Measured properties

[experimental] Fe0.933Al0.067 (slow-cooled to room temperature): saturation magnetisation = 2.02 T
[experimental] MnBi: saturation magnetisation = 0.855 T
[experimental] Co (hcp): saturation magnetisation = 1.81 T
[experimental] Fe (bcc, extrapolated to 0 K, 0 K): saturation magnetisation = 2.202 T
[experimental] Ni0.8Fe0.2: saturation magnetisation = 1.08 T
[experimental] Fe: saturation magnetisation = 2.2 T
[experimental] Y2Fe17N3 (spontaneous magnetic polarisation Js, 298 K): saturation magnetisation = 1.46 T
[experimental] (NiO)0.176(ZnO)0.323(Fe2O3)0.501 (ceramic, high-density sintered): saturation magnetisation = 0.39 T
[experimental] BaFe12O19 (M-type hexaferrite, platelets): saturation magnetisation = 0.47 T
[experimental] LuFeO3 (weak ferromagnetism of canted antiferromagnet): saturation magnetisation = 0.01189 T
[experimental] CoPt (saturation induction, as quenched (disordered)): saturation magnetisation = 0.72 T
[experimental] BaFe12O19 (hexagonal): saturation magnetisation = 0.5 T
[experimental] Fe0.942Si0.058 (3% Si by weight, oriented sheet): saturation magnetisation = 2 T
[experimental] Mn4N (film, antiperovskite, epitaxial on SrTiO3(001), out-of-plane field, 298 K): saturation magnetisation = 0.129 T
[experimental] CoFe2O4 (spinel, bulk value): saturation magnetisation = 0.53 T
[experimental] CuFe2O4 (spinel, 298 K): saturation magnetisation = 0.17 T
[experimental] Co40Ni54P6 (film, electroless deposited recording film): saturation magnetisation = 0.942 T
[experimental] Fe2O3 (hematite, approximate; parasitic ferromagnetism of antiferromagnet): saturation magnetisation = 0.00276 T
[experimental] Eu0.65Y2.35Ga1.2Fe3.8O12 (film, garnet): saturation magnetisation = 0.016 T
[experimental] Co81Cr19 (P63/mmc, film, hcp, 200 nm thick film, 298 K): saturation magnetisation = 0.628 T
[experimental] Fe44Ni56: saturation magnetisation = 1.5 T
[experimental] MnPt3 (Pm-3m, AuCu3 type, 80 K): saturation magnetisation = 0.8 T
[experimental] Gd0.25Co0.75 (amorphous, 0 K): saturation magnetisation = 0.39 T
[experimental] Y3Fe4.75Sc0.25O12 (film, garnet, epitaxial on (111) GGG, nominal composition): saturation magnetisation = 0.178 T